Laboratory data

Experiments find that SiO2 (tridymite, 294.9 K) has a heat capacity of 44.46 J/(mol K). Experiments find that KMg3(AlSi3O10)F2 (phlogopite, 298.15 K) has a heat capacity of 342.4 J/(mol K). Experiment gives Pb (mean over range, 273 to 373 K) a heat capacity of 27.2 J/(mol K). Experiments find that Cu (commercial purity, oxygen-bearing, 293 K) has a heat capacity of 24.5 J/(mol K). Experiment gives ZnSO4(H2O) (291 K) a heat capacity of 143 J/(mol K). Experiment gives SnNi3 (β, 298.15 K) a heat capacity of 99.6 J/(mol K). Experiments find that Ba (Im-3m, bcc, 298 K) has a heat capacity of 28.11 J/(mol K). Experiment gives Fe (at STP) a heat capacity of 25.2 J/(mol K). Experiments find that FeS (P-62c, troilite, 298 K) has a heat capacity of 50.49 J/(mol K). Experiments find that Re (P63/mmc, hcp) has a heat capacity of 25 J/(mol K). Experiments find that AsS (C2/c, β, realgar, 298.15 K) has a heat capacity of 47 J/(mol K). Experiment gives Sc2O3 (cubic) a heat capacity of 94 J/(mol K). Experiment gives P (white, 298 K) a heat capacity of 23.2 J/(mol K). Experiments find that P (white, cubic, 293 K) has a heat capacity of 22.9 J/(mol K). Experiments find that Zn (P63/mmc, hcp, 298 K) has a heat capacity of 25.2 J/(mol K). Experiment gives Cu (at STP) a heat capacity of 24.5 J/(mol K). Experiments find that HgI2 (298 K) has a heat capacity of 78.28 J/(mol K). Experiments find that MgCl2(H2O)6 (solid) has a heat capacity of 323 J/(mol K). Experiments find that SrCO3 (298.15 K) has a heat capacity of 82.4 J/(mol K). Experiment gives Rh (fcc, 293 K) a heat capacity of 24.9 J/(mol K). Experiment gives Tm (mean over 0-100 C, 273 to 373 K) a heat capacity of 27 J/(mol K). Experiments find that KAl3Si3O10(OH)2 (muscovite mica, mean over 293-373 K, 293 to 373 K) has a heat capacity of 346 J/(mol K). Experiment gives Li (298 K) a heat capacity of 24.78 J/(mol K). Experiments find that Au (fcc, 298 K) has a heat capacity of 25.4 J/(mol K).